Laboratory data

| composition | Néel temperature [K], lab-measured |
|---|---|
| NdCo2Ge2 | 28 |
| K2NiF4 (tetragonal, three-dimensional ordering) | 97 |
| NdMnO3 | 67.2 |
| SrFeO3 (cubic perovskite) | 134 |
| CoO (Fm-3m, NaCl type) | 292 |
| LaMnO3 (A-type antiferromagnetic) | 136 |
| MnS | 156.5 |
| DyBa2Cu3O7 (rare-earth sublattice ordering, independent of oxygen content) | 1 |
| YMnO3 (P63cm, hexagonal) | 74 |
| DyAlO3 | 3.5 |
| MnAu2 (helical spin arrangement) | 364 |
| LaFeAsO0.96F0.04 | 120 |
| TlFe3(SO4)2(OH)6 (R-3m, jarosite) | 63 |
| Er1.2Mo6Se8 | 1.07 |
| CaFe5O7 | 373 |
| LaBaCo2O5.5 (ordered oxygen-deficient perovskite, ferromagnetic-like to antiferromagnetic transition on cooling) | 295 |
| HoMn2Si2 | 453 |
| MnTiO3 (R-3, ilmenite) | 65 |
| Eu | 90.4 |
| Gd2Ti2O7 (upper of two zero-field transitions, partial order below) | 1.1 |
| Cr0.991Ru0.009 | 507 |
| UPdIn (onset of incommensurate sinusoidally modulated order) | 20 |
| YbP (Fm-3m, NaCl type) | 0.41 |
| ZnFe2O4 (Fd-3m, normal spinel) | 9 |
| FeF3 | 365 |
| Nd (double hcp (α), listed as special) | 19 |
| MnPt | 970 |
| TbCu2Si2 (I4/mmm, ThCr2Si2 type) | 12.5 |
| CaIrO3 (Cmcm, post-perovskite, approximate; canted, weak ferromagnetic moment) | 115 |
| NdBa2Cu3O6.1 (oxygen content approximate) | 385 |
| CeRu2Al10 (Cmcm, YbFe2Al10 type, approximate) | 28 |
| LaMnO3 (orthorhombic perovskite, A-type order) | 140 |